formula & method & refractive index \\
\hline
Tl5Br4I (at 589 nm) & experiment & 2.468 \\